Laboratory data

Measurements on S (at 589 nm, native sulfur (biaxial), greatest principal value) yield a refractive index of 2.2.
By experiment, one obtains for InPS4 (at 643.8 nm, along c) a refractive index of 2.4.
Measurements on U(SO4)2(H2O)4 (at 589 nm, greatest principal value) yield a refractive index of 1.7.
Measurements on AlVO4(H2O)3 (at 589 nm, steigerite, least principal value) yield a refractive index of 1.7.
By experiment, one obtains for SbSI (at 633 nm, II (ferroelectric), along c, 285 K) a refractive index of 4.4.
Measurements on NaBePO4 (at 589 nm, beryllonite, monoclinic mineral) yield a refractive index of 1.6.
Measurements on BaB2O4 (in the basal plane) yield a refractive index of 1.7.
Measurements on GaN (at 365 nm, approximate, at the band edge) yield a refractive index of 2.8.
Measurements on Li2SO4(H2O) (at 589 nm, greatest principal value) yield a refractive index of 1.5.
Measurements on InP (at 399 nm, 300 K) yield a refractive index of 4.1.
Measurements on Ca5Si6O16(OH)2(H2O)6 (Imm2, at 589 nm, plombierite, middle principal value) yield a refractive index of 1.6.
Measurements on BaF2 (at 4300 nm) yield a refractive index of 1.4.
By experiment, one obtains for TiO2 (Pbca, at 708 nm, brookite, middle principal value, 298 K) a refractive index of 2.5.
By experiment, one obtains for K3Fe(CN)6 (P21/c, at 589 nm, monoclinic, greatest principal value) a refractive index of 1.6.
By experiment, one obtains for LiAlSiO4 (at 589 nm, eucryptite, hexagonal, in the basal plane) a refractive index of 1.5.
Measurements on BaMgF4 (at 1064 nm, along c) yield a refractive index of 1.5.
By experiment, one obtains for Al2O3 (R-3c, at 579 nm, sapphire, in the basal plane, 298 K) a refractive index of 1.8.
By experiment, one obtains for CaMoO4 (long-wavelength electronic limit n_inf, extrapolated, in the basal plane) a refractive index of 1.9.
By experiment, one obtains for Pb5Cl(AsO3)3 (at 589 nm, finnemanite, along c) a refractive index of 2.3.
Measurements on Fe (at 563.5 nm) yield a refractive index of 2.7.
Measurements on Ti(SO4)2(H2O)4 (at 589 nm, least principal value) yield a refractive index of 1.5.
Measurements on ZnS (F-43m, at 486 nm, zincblende) yield a refractive index of 2.4.
By experiment, one obtains for TiO2 (film, visible, wavelength not stated; varies with film structure) a refractive index of 2.3.
Measurements on CuSeO3(H2O)2 (at 589 nm, chalcomenite, middle principal value) yield a refractive index of 1.7.